By experiment, one obtains for YSi2 (α, orthorhombic) a unit cell of a = 4.04 Å, b = 3.95 Å, c = 13.33 Å.
Measurements on Al0.25In0.75N (P63mc, film, wurtzite) yield a unit cell of a = 3.44 Å, c = 5.54 Å.
Measurements on Cr2N (hexagonal) yield a unit cell of a = 4.759 Å.
By experiment, one obtains for Ba(Yb0.5Ta0.5)O3 (perovskite, (NH4)3FeF6 structure) a unit cell of a = 8.39 Å.
Measurements on Pb5(PO4)3Cl (apatite) yield a unit cell of a = 9.99 Å, c = 7.34 Å.
Measurements on AuNb3 (Pm-3n, A15) yield a unit cell of a = 5.21 Å.
Measurements on Ba(Cr0.5U0.5)O3 ((NH4)3FeF6 type) yield a unit cell of a = 8.297 Å.
Measurements on CaCu3Ti4O12 (perovskite) yield a unit cell of a = 7.384 Å.
Measurements on TbOF (R-3m, rhombohedral, hexagonal axes) yield a unit cell of a = 3.844 Å, c = 19.13 Å.
Measurements on Co2MnGe (Fm-3m, L21, 298 K) yield a unit cell of a = 5.743 Å.
By experiment, one obtains for V3Si (tetragonal, undeformed, 24.6 at% Si, pseudo-cubic cell axes, 16 K) a unit cell of a = 4.718 Å, c = 4.72 Å.
Measurements on RuB1.1 (AlB2 or WC type, approximate composition) yield a unit cell of a = 2.852 Å, c = 2.855 Å.
By experiment, one obtains for In2O3 (Ia-3, cubic bixbyite, flux-grown) a unit cell of a = 10.117 Å.
Measurements on Ni3(PO4)2(H2O)8 yield a unit cell of a = 9.846 Å, b = 13.203 Å, c = 4.634 Å.
Measurements on WO3 (tetragonal, distorted ReO3 type, high-temperature form, stable above roughly 700-750 C) yield a unit cell of a = 5.25 Å, c = 3.915 Å.
By experiment, one obtains for K3Al2(AsO4)3 (rhombohedral) a unit cell of a = 13.389 Å, c = 18.981 Å.